| compound | core-level binding energy [eV], experimental |
|---|---|
| RbPdF3 (cubic perovskite, 3d3/2, for Pd) | 343.2 |
| Sc2O3 (2p3/2, for Sc) | 401.9 |
| KI (3p1/2, relative to conduction band bottom, for I) | 933.8 |
| Ni30Au70 (4d3/2, for Au) | 352.9 |
| FeS2 (Pa-3, pyrite, 2p3/2, unreacted electrode, for S) | 162.2 |
| Au (polycrystal, 4f7/2, relative to Fermi edge, calibration reference line, for Au) | 84 |
| Mg3V2O8 (powder, V 2p3/2, V5+ component, for V) | 517 |
| Sr2TiO4 (powder, O 1s, perovskite-layer oxygen component; calcined at 1100 °C, traces of sulfur, for O) | 529.2 |
| Pt (4d3/2, for Pt) | 331 |
| Si (2p3/2, for Si) | 99.42 |
| BaTiO3 (3p1/2, O 1s set at 531.0 eV, for Ti) | 38.6 |
| KI (3d5/2, for I) | 620.1 |
| K8CeMo12O42 (3d5/2, C 1s = 285 eV, for Mo) | 232.8 |
| K (M1, for K) | 34 |
| YbVO4 (4f, ionization energy from vacuum level, lower-energy peak, for Yb) | 14.3 |
| SiO2 (O 1s, for O) | 532.8 |